compound & method & pressure derivative of the bulk modulus \\
\hline
Fe2O3 (R-3c, hematite, adiabatic bulk modulus, isothermal pressure derivative) & experiment & 4.53 \\